Experimental results

Measurements on Er (R-3m, hR9-Sm, to hP4-La type, 298 K) yield a transition pressure of 24 GPa.

Measurements on K (Fm-3m, fcc, to K-III host-guest structure, 298 K) yield a transition pressure of 22 GPa.

By experiment, one obtains for Yb (to cI2 (W type), 298 K) a transition pressure of 3.5 GPa.

Measurements on GaAs (SC16, to Cmcm, first appearance on compression, 673 K) yield a transition pressure of 17.8 GPa.

Measurements on Er (hP4, to hR24) yield a transition pressure of 58 GPa.

Measurements on LiIn (Fd-3m, NaTl type, to beta-brass (B2) type structure) yield a transition pressure of 11 GPa.

By experiment, one obtains for GaN (P63mc, wurtzite, to NaCl structure, on pressure increase, approximate, 298 K) a transition pressure of 50 GPa.

By experiment, one obtains for Bi (rhombohedral, first shock transition threshold) a transition pressure of 2.5 GPa.

Measurements on ZnTe (cinnabar, to Cmcm (distorted NaCl-type) structure) yield a transition pressure of 12 GPa.

By experiment, one obtains for Cs (Fm-3m, β′ (fcc, Cu type), to γ, tI4) a transition pressure of 4.27 GPa.

By experiment, one obtains for H2O (ice Ih, to ice II or III, at Ih-II-III triple point, 238.45 K) a transition pressure of 0.213 GPa.

By experiment, one obtains for KZr2(PO4)3 (R-3c, to R3 structure, 298 K) a transition pressure of 3.4 GPa.

By experiment, one obtains for Na (approximate, to optically transparent wide-gap dielectric phase) a transition pressure of 200 GPa.

By experiment, one obtains for GaSb (F-43m, zincblende, to beta-Sn structure, increasing pressure) a transition pressure of 6.2 GPa.

By experiment, one obtains for S (metallization) a transition pressure of 95 GPa.

Measurements on Zn(IO3)2 (II, to phase III, tentative, structure undetermined) yield a transition pressure of 8.8 GPa.